Laboratory data

When LiSrGaF6 (P-31c, LiCaAlF6 type) is measured, the unit cell is a = 5.16 Å, c = 10.33 Å.
Researchers measured Ag2SO3 and found that its unit cell is a = 4.65 Å, c = 11.17 Å.
Researchers measured ErRu2Ge2 (I4/mmm, CeAl2Ga2 type) and found that its unit cell is a = 4.21 Å, c = 9.8 Å.
When V3Co (Pm-3n, A15) is measured, the unit cell is a = 4.68 Å.
Researchers measured Ca2ZnN2 (I4/mmm) and found that its unit cell is a = 3.58 Å, c = 12.66 Å.
When SiC (6H) is measured, the unit cell is a = 3.08 Å, c = 15.11 Å.
Researchers measured CaFe2O4 (CaFe2O4 type) and found that its unit cell is a = 9.23 Å, b = 10.71 Å, c = 3.02 Å.
Researchers measured Am2O3 (β, cubic) and found that its unit cell is a = 11.03 Å.